- Sr(OH)2 (orthorhombic): melting point (measured) 535 °C
- KBr (cubic crystal): melting point (measured) 730 °C
- TiS (δ', incongruent): melting point (measured) 1780 °C
- SiO2 (beta-cristobalite): melting point (measured) 1713 °C
- PbF2: melting point (measured) 820 °C
- PCl(NCO)2: melting point (measured) -50 °C
- Gd2O3: melting point (measured) 2390 °C
- Cu (oxygen-free high-conductivity copper, 99.99+%): melting point (measured) 1083 °C
- SrZrO3 (cubic perovskite): melting point (measured) 2800 °C
- CeCu2Si2 (I4/mmm, ThCr2Si2 type): melting point (measured) 1540 °C
- Sn (β (tetragonal)): melting point (measured) 231.9 °C
- TlCl3(H2O)4 (Pnma, orthorhombic): melting point (measured) 37 °C
- Rn: melting point (measured) -71 °C
- Cu2GeS3 (diamond type): melting point (measured) 948 °C
- RuAl (congruent, approximate): melting point (measured) 2000 °C
- Ti3Ir (incongruent, peritectic): melting point (measured) 1520 °C